Reported measurements

compound	linear thermal expansion coefficient (experimental) [10⁻⁶/K]
Au0.198Pt0.802 (composition converted from wt%, 1073 K)	12.71
Al2O3 (ceramic, alumina package material, 300 K)	6.5
Te (along a, 350 K)	28.7
CaO (300 to 573 K)	10.2
Al2O3 (ceramic, porosity below 2%, 273 to 773 K)	7.1
La1.8Dy0.2Mo2O9	11
Mg (293 K)	27.2
SrS (Fm-3m, rock salt, 298 K)	14
Cd (along c, 500 K)	43.4
Na (bcc)	70.2
CaAl12O19 (hexagonal, 273 to 1073 K)	8.8
La0.8Sr0.2Mn0.5Al0.5O3 (in air, oxygen content 3-δ, 300 to 1270 K)	11.5
Fe (high purity iron, 273 to 973 K)	14.5
Ce2Mg3(NO3)12(H2O)24 (trigonal, in the basal plane, 300 K)	14.7
Al2O3 (ceramic, commercial ceramic, density 3.9 g/cm3, 293 to 373 K)	5.1
SiO2 (α-quartz)	12
BaFe12O19 (P63/mmc, magnetoplumbite, measured on cooling, in the basal plane, 293 K)	9
Ba0.5Sr0.5FeO3 (Pm-3m, ceramic, includes chemical expansion from oxygen loss, in air, between room temperature and 900 C, oxygen content nominal)	34.1
Hg (solid, in the basal plane, 158 K)	37.7
Pu (P21/m, polycrystal, α, simple monoclinic, 100 K)	26.7
Si3N4 (along a)	3.01
Bi2Sr2CaCu2O8 (polycrystal, average, no preferred orientation, 293 K)	12
SiC (β (fcc))	5.3
Fe (600 K)	15.9